MnTa4S8 has no energy gap: it is a metal.

Nb2PdS5 has an energy gap of 0 eV. It is a metal.

Ga2Sn2S5 and Li2PbSiS4 have energy gaps of 2.14 and 2.51 eV, respectively.